Laboratory data

compound, source, unit cell
KAlP2O7 (monoclinic), measured, b = 9.66 Å
"In (I4/mmm, In type, tI2, 298 K)", measured, "a = 3.25 Å, c = 4.95 Å"
"La2Pd2Mg (P4/mbm, Mo2FeB2 type)", measured, "a = 7.82 Å, c = 4.08 Å"
TlHg(NO2)3 (perovskite), measured, a = 5.39 Å
"ZnLu2S4 (olivine type, along c)", measured, c = 6.26 Å
"CrSb (P63/mmc, NiAs type)", measured, "a = 4.11 Å, c = 5.44 Å"
EuSc2S4 (CaFe2O4 type), measured, "a = 11.63 Å, b = 13.8 Å, c = 3.84 Å"
"YBa2Cu3O6 (film, tetragonal, film on MgO fully reduced at 750 K in vacuum, 300 K)", measured, c = 11.86 Å
HgAl2Te4 (I-4), measured, "a = 6 Å, c = 12.1 Å"
Li3BP2O8 (triclinic), measured, "a = 5.19 Å, b = 7.41 Å, c = 7.67 Å"
NH4Cl0.77Br0.23 (solid), measured, a = 3.91 Å
"Ni2MnSn (Fm-3m, L2_1)", measured, a = 6.05 Å
"Cu3PSe4 (powder, orthorhombic)", measured, "a = 7.7 Å, b = 6.7 Å, c = 6.4 Å"
"PbTe (Fm-3m, cubic NaCl type, 300 K)", measured, a = 6.45 Å
"Cu2HgSiS4 (wurtz-stannite, 300 K)", measured, "a = 7.66 Å, b = 6.5 Å"
"Sr (Im-3m, γ, bcc, high-temperature phase, stable above 878 K)", measured, a = 4.87 Å
FeSi (cubic), measured, a = 4.49 Å
"Th (Fm-3m, fcc, 298 K)", measured, a = 5.08 Å
I2Sb2F11, measured, "a = 13.28 Å, b = 8.31 Å, c = 5.57 Å"
Cs2Li3GaO4, measured, "a = 5 Å, b = 10.05 Å, c = 11.88 Å"
"Ir4B5 (β, orthorhombic, synthesized at high pressure and high temperature)", measured, "a = 10.77 Å, b = 2.84 Å, c = 6.05 Å"
FeAs (B31), measured, "a = 5.44 Å, b = 3.37 Å, c = 6.03 Å"
"Ce3Al (α, hexagonal)", measured, "a = 7.04 Å, c = 5.45 Å"
"Ni(OH)2 (powder, β, commercial battery powder, possibly lightly doped, 298 K)", measured, c = 4.61 Å